Reported measurements

[experimental] Ta (bcc, 298 K): thermal conductivity = 57.55 W/(m K)
[experimental] Pt0.899Ir0.101 (composition converted from wt%): thermal conductivity = 31 W/(m K)
[experimental] Mo (1073 K): thermal conductivity = 117 W/(m K)
[experimental] C (diamond, undoped, 298 K): thermal conductivity = 2000 W/(m K)
[experimental] ThO2 (sample density 9.11 g/cm3, 2000 K): thermal conductivity = 2.5 W/(m K)
[experimental] BeO (100 K): thermal conductivity = 418.68 W/(m K)
[experimental] SiO2 (amorphous, film, CMOS field oxide film, 300 K): thermal conductivity = 1.087 W/(m K)
[experimental] Mg2Sn (lattice part, 298 K): thermal conductivity = 5.9 W/(m K)
[experimental] ZrO2 (ceramic, 298 K): thermal conductivity = 1.9693 W/(m K)
[experimental] BeO (ceramic, 99.5% pure, 298 K): thermal conductivity = 260 W/(m K)
[experimental] Al (commercial purity): thermal conductivity = 226.8 W/(m K)
[experimental] PbTe (p-type, 1.0 at.% Na, 873 K): thermal conductivity = 1.39 W/(m K)
[experimental] Nb (1800 K): thermal conductivity = 76 W/(m K)
[experimental] K (273 to 373 K): thermal conductivity = 100 W/(m K)
[experimental] Al2O3 (ceramic, representative value for sintered bodies): thermal conductivity = 23 W/(m K)
[experimental] Bi2Se3 (polycrystal, n-type, fiber, 298 K): thermal conductivity = 0.84 W/(m K)
[experimental] Mg (273 K): thermal conductivity = 165 W/(m K)
[experimental] Zr (solid at melting point, 2123 K): thermal conductivity = 38 W/(m K)
[experimental] CdSb (p-type, along [001], 150 K): thermal conductivity = 3 W/(m K)
[experimental] Fe (673 K): thermal conductivity = 48 W/(m K)
[experimental] ZrO2 (film, cross-plane, 0.151-0.465 um film on sapphire): thermal conductivity = 0.04 W/(m K)
[experimental] SiC (whisker, typical value): thermal conductivity = 100 W/(m K)
[experimental] W2C (298 K): thermal conductivity = 29.33 W/(m K)
[experimental] Cu0.6Ni0.4 (80 K): thermal conductivity = 20 W/(m K)
[experimental] ThO2 (ceramic, 1773 K): thermal conductivity = 2.4 W/(m K)
[experimental] ZrSiO4 (zircon, natural mineral, along c, 366 K): thermal conductivity = 4.05 W/(m K)
[experimental] LiCl (823 K): thermal conductivity = 1.51 W/(m K)
[experimental] Se (hexagonal): thermal conductivity = 2.9 W/(m K)
[experimental] SiC (α): thermal conductivity = 330 W/(m K)
[experimental] Cu (purity >99.5%, 773 K): thermal conductivity = 360 W/(m K)
[experimental] HoPdSb (F-43m, half-Heusler, 298 K): thermal conductivity = 5.5 W/(m K)
[experimental] Fe (Armco, 99.92% pure, 473 K): thermal conductivity = 61.639 W/(m K)